BeO (P63mc, wurtzite, approximate mean distance, for Be-O) by measurement -> bond length 1.6 Å
TiO2 (P42/mnm, rutile, shortest Ti-Ti distance, for Ti-Ti, along c) by measurement -> bond length 3 Å
MgZn2 (P63/mmc, MgZn2 type (C14), for Zn-Zn) by measurement -> bond length 2.6 Å
Sb (rhombohedral, shorter of two distances, listed as at melting point, for Sb-Sb) by measurement -> bond length 2.9 Å
K6Mo7O24(H2O)4 (mean, Mo to terminal O, for Mo-O) by measurement -> bond length 1.7 Å
NaInO2 (R-3m, α-NaFeO2 type, for Na-O) by measurement -> bond length 2.5 Å
(NH4)2Cr2O7 (non-bridging Cr-O, for Cr-O) by measurement -> bond length 1.6 Å
NbO2 (rutile type, other two of the six M-X bonds, for Nb-O) by measurement -> bond length 2 Å
SiO2 (silicalite, orthorhombic, average over inequivalent bonds, for Si-O) by measurement -> bond length 1.6 Å
U (orthorhombic, for U-U, 298 K) by measurement -> bond length 2.8 Å
NaAlFAsO4 (C2/c, for As-O) by measurement -> bond length 1.7 Å
S2Br2 (oS16, molecular solid, for S-S) by measurement -> bond length 1.9 Å